Reported measurements

- KCl (at 656.3 nm, sylvite, 291 K): refractive index (experimental) 1.4872
- SiO2 (amorphous, film, at 1550 nm): refractive index (experimental) 1.45
- YVO4 (along c): refractive index (experimental) 2.1486
- Al2O3 (sapphire, 0.1 at.% Ti-doped, along c, 298 K): refractive index (experimental) 1.755
- CaWO4: refractive index (experimental) 1.94
- LiF (at 391 nm, 293 K): refractive index (experimental) 1.3994
- C (at 589 nm, 4-coordinated C): refractive index (experimental) 2.42
- Co2SiO4 (Imma, at 589 nm, beta (modified spinel), least principal value): refractive index (experimental) 1.91
- NaAlSi3O8 (at 589 nm, albite, high-temperature, least principal value): refractive index (experimental) 1.5273
- Ca2SiO2(OH)3F (at 589 nm, bultfonteinite, greatest principal value): refractive index (experimental) 1.597
- ZnS (Ag-doped): refractive index (experimental) 2.36
- Si (near-infrared): refractive index (experimental) 3.477
- Ge (film, infrared, transparent range 1.7-100 um): refractive index (experimental) 4
- Na3MgCl(CO3)2 (northupite, Tl line): refractive index (experimental) 1.518
- SiO2 (at 589 nm, α-tridymite, middle principal value): refractive index (experimental) 1.479
- Nd2O3 (film, at 550 nm, substrate at 30 C): refractive index (experimental) 1.79
- HIO3 (at 1064 nm, α, greatest principal value): refractive index (experimental) 1.95
- Ga (film, at 640 nm, thin solid film): refractive index (experimental) 1.5447
- Al (film, at 1500 nm, unannealed film, 89% dense, 78 K): refractive index (experimental) 0.78
- H2O (at 671 nm, ice, along c): refractive index (experimental) 1.308
- SiO2 (at 434.047 nm, quartz, absolute index (relative to vacuum), along c, 296 K): refractive index (experimental) 1.5634
- MgBaF4 (at 480.125 nm, least principal value, 295 K): refractive index (experimental) 1.4529
- UO2(NO3)2(H2O)6 (at 589 nm, orthorhombic, least principal value): refractive index (experimental) 1.482
- Al2SiO4F2 (at 589 nm, topaz, middle principal value): refractive index (experimental) 1.6138